| compound | unit cell, measured |
|---|---|
| Cu2SiS3 (high-temperature form, 298 K) | a = 3.684 Å, c = 6.004 Å |
| Ti (P63/mmc, α (hcp)) | a = 2.94 Å, c = 4.67 Å |